Reported measurements

Experiment gives Al2O3 (α, mean, 293 to 1273 K) a linear thermal expansion coefficient of 8 10⁻⁶/K.

Experiment gives Fe (100 K) a linear thermal expansion coefficient of 5.1 10⁻⁶/K.